{"formula": "Pb (4f5/2, for Pb)", "source": "experimental", "core-level binding energy [eV]": 141}
{"formula": "Si ((100) face, Si 2p3/2, substrate under 5 nm thermal oxide, for Si)", "source": "experimental", "core-level binding energy [eV]": 99.4}
{"formula": "In2O3 (film, In 3d3/2, Cr-doped film, for In)", "source": "experimental", "core-level binding energy [eV]": 451.6}
{"formula": "C3N4 (powder, graphitic, N 1s, tertiary N-(C)3 nitrogen, adventitious C 1s at 284.62 eV, for N)", "source": "experimental", "core-level binding energy [eV]": 398.93}
{"formula": "Al (K (1s), for Al)", "source": "experimental", "core-level binding energy [eV]": 1560}
{"formula": "Ta (M5, for Ta)", "source": "experimental", "core-level binding energy [eV]": 1735}
{"formula": "Au (4p1/2 (N2), for Au)", "source": "experimental", "core-level binding energy [eV]": 643.7}
{"formula": "I (3d5/2, for I)", "source": "experimental", "core-level binding energy [eV]": 620}
{"formula": "Fe3O4 (2p, lower of two lines, for Fe)", "source": "experimental", "core-level binding energy [eV]": 708.3}
{"formula": "Lu (3s1/2, for Lu)", "source": "experimental", "core-level binding energy [eV]": 2491}
{"formula": "Co(OH)2 (2p3/2, for Co)", "source": "experimental", "core-level binding energy [eV]": 781}
{"formula": "MnO2 (powder, δ, 2p3/2, for Mn)", "source": "experimental", "core-level binding energy [eV]": 642.3}